By experiment, one obtains for Cs2Mn(SO4)2(H2O)6 (P21/c, at 434 nm, Tutton salt, middle principal value, 298 K) a refractive index of 1.5. By experiment, one obtains for LiCaAlF6 (P-31c, lightly Cr-doped, in the basal plane) a refractive index of 1.4. By experiment, one obtains for NH4IO3 (Pna21, at 589 nm, orthorhombic) a refractive index of 1.8. Measurements on LiNbO3 (at 623.4 nm, doped with 5 mol% MgO, Li/Nb = 0.946 (congruent melt), along c) yield a refractive index of 2.2. By experiment, one obtains for Al4(PO4)3(OH)3 (at 589 nm, trolleite, greatest principal value) a refractive index of 1.6. By experiment, one obtains for CaMgB6O6(OH)10(H2O)6 (at 589 nm, inderborite, least principal value) a refractive index of 1.5. Measurements on LiAlSi2O6(H2O) (at 589 nm, bikitaite, natural mineral, middle principal value) yield a refractive index of 1.5. By experiment, one obtains for Al2O3 (at 546.1 nm, 300 K) a refractive index of 1.8. Measurements on Sr(OH)2(H2O)8 (at 589 nm, tetragonal, anisotropic crystal) yield a refractive index of 1.5. By experiment, one obtains for CaCO3 (Pnma, at 589 nm, aragonite, vibration parallel to b, greatest principal value) a refractive index of 1.7. Measurements on SrS2O6(H2O)4 (at 589 nm, along c) yield a refractive index of 1.5. By experiment, one obtains for ZnS (P63mc, at 400 nm, wurtzite, in the basal plane) a refractive index of 2.6. Measurements on K0.011Na0.473Ca0.516Al1.516Si2.484O8 (at 589 nm, plagioclase, natural, unheated, middle principal value) yield a refractive index of 1.6. Measurements on Ca(OH)2 (at 589 nm, greatest principal value) yield a refractive index of 1.6. By experiment, one obtains for AgCl (at 10000 nm, approximate value, near 1000 cm-1, 298 K) a refractive index of 2. Measurements on Rb (at 488 nm) yield a refractive index of 0.11. By experiment, one obtains for TiO2 (I41/amd, film, at 330 nm, anatase, epitaxial film) a refractive index of 3.8. Measurements on Co(NH3)6Cl3 yield a refractive index of 1.7. By experiment, one obtains for CuAl(SO4)2Cl(H2O)14 (P-1, at 589 nm, aubertite, least principal value) a refractive index of 1.5. By experiment, one obtains for Y2SiO5 (monoclinic C2/c, along a) a refractive index of 1.8. By experiment, one obtains for KH2PO4 (ordinary index n0, in the basal plane) a refractive index of 1.5. Measurements on Al2O3 (at 694.3 nm, sapphire) yield a refractive index of 1.8. By experiment, one obtains for Na2Mg38Al24(CO3)13(SO4)8(OH)108(H2O)56 (R-3m, at 589 nm, motukoreaite, average index, variable water content) a refractive index of 1.5. By experiment, one obtains for SiO2 (at 8200 nm, quartz, along c) a refractive index of 0.12. Measurements on Cu2(OH)3Cl (at 589 nm, paratacamite, in the basal plane) yield a refractive index of 1.8. By experiment, one obtains for SmF3 (film, at 400 nm, e-beam evaporated) a refractive index of 1.6. Measurements on Mg3(SO4)B2O4(OH)2(H2O)4 (Pnma, at 589 nm, sulfoborite, middle principal value) yield a refractive index of 1.5. Measurements on InN (at 120 nm) yield a refractive index of 1. Measurements on ZnS (film, within transparency range) yield a refractive index of 2.3. Measurements on SiO2 (at 589 nm, cristobalite, least principal value) yield a refractive index of 1.5. By experiment, one obtains for Pr2(SO4)3(H2O)8 (at 589 nm, least principal value) a refractive index of 1.5. Measurements on SiO2 (C2/c, at 589 nm, coesite, mean over directions) yield a refractive index of 1.6.